{"formula": "Fe3O4 (cubic ferrite, 298 K)", "source": "measured", "saturation magnetisation [T]": 0.6}
{"formula": "Er1.99Gd1.01Ga0.22Fe4.78O12 (Ia-3d, film, garnet, LPE epitaxial film on (111) Gd3Ga5O12)", "source": "measured", "saturation magnetisation [T]": 0.0148}
{"formula": "Ba2Ni2Fe12O22 (hexagonal ferrite)", "source": "measured", "saturation magnetisation [T]": 0.16}
{"formula": "Sm2Fe17N3 (spontaneous magnetic polarisation Js, 298 K)", "source": "measured", "saturation magnetisation [T]": 1.54}